Laboratory data

| composition | Debye temperature [K], experimental |
|---|---|
| CaAl2Si2 (CaAl2Si2 type, calorimetric) | 390 |
| Si (listed as high-temperature value) | 645 |
| Sb (low-temperature limit, calorimetric, 0 K) | 207 |
| Fe2O3 (from liquid-helium-range heat capacity, calorimetric) | 660 |
| SnTe (rock salt, 300 K) | 150 |
| U (elastic) | 248.2 |
| Mg | 325 |
| Al (Fm-3m, fcc, from low-temperature heat capacity, calorimetric) | 423 |
| Mo (approximate value) | 380 |
| CdS (300 K) | 210 |
| Cr (low-temperature limit, calorimetric) | 610 |
| Bi (elastic) | 115 |
| Cu (approximate) | 340 |
| Al64.5Cu20Ru15Si0.5 (icosahedral quasicrystal, Mackay-type, calorimetric) | 445 |
| Sn (Fd-3m, α, from the omega^-2 moment of the phonon spectrum (Debye-Waller factor)) | 161 |
| TiRh (calorimetric) | 383 |
| Li2Pd3B (calorimetric) | 228 |
| Cu (apparent value from heat capacity at 25 C, calorimetric, 298 K) | 292 |
| Ni (calorimetric) | 427 |
| Ca (fitted to heat capacity near half the Dulong-Petit value, calorimetric) | 230 |
| Nd (P63/mmc, α, double c.p.h., 298 K) | 148 |
| Fe | 472 |
| Al2O3 (approximate value) | 1000 |
| HgTe (F-43m, cubic) | 143 |